{"formula": "Ag8GeTe6 (directly measured, not X-ray, 298 K)", "source": "measured", "density [g/cm³]": 7.22}
{"formula": "SiO2 (high cristobalite, given as specific gravity)", "source": "measured", "density [g/cm³]": 2.2}
{"formula": "NbCl3 (293 K)", "source": "measured", "density [g/cm³]": 3.61}
{"formula": "Sn (α, 293 K)", "source": "measured", "density [g/cm³]": 5.8}
{"formula": "KAl3Si3O10(OH)2 (muscovite, from specific gravity)", "source": "measured", "density [g/cm³]": 2.8}
{"formula": "MnWO4 (P2/c, ferberite type (huebnerite))", "source": "measured", "density [g/cm³]": 7.265}
{"formula": "LiF", "source": "measured", "density [g/cm³]": 2.7}
{"formula": "MoO3 (Pnma, molybdite, calculated from X-ray cell)", "source": "measured", "density [g/cm³]": 4.72}
{"formula": "Pd (99.99% purity)", "source": "measured", "density [g/cm³]": 12}
{"formula": "IrO2", "source": "measured", "density [g/cm³]": 11.655}
{"formula": "MoS2 (P63/mmc, molybdenite 2H, X-ray density)", "source": "measured", "density [g/cm³]": 4.999}
{"formula": "Pr3Se2SiN3 (trigonal, calculated from X-ray cell)", "source": "measured", "density [g/cm³]": 6.047}
{"formula": "LiCoO2 (R-3m, layered rhombohedral)", "source": "measured", "density [g/cm³]": 5.05}
{"formula": "MnFe2(PO4)2(OH)2(H2O)8 (pseudolaueite, specific gravity)", "source": "measured", "density [g/cm³]": 2.5}
{"formula": "CuTeO3(H2O) (Pmma, graemite)", "source": "measured", "density [g/cm³]": 4.24}
{"formula": "La (β, fcc)", "source": "measured", "density [g/cm³]": 6.19}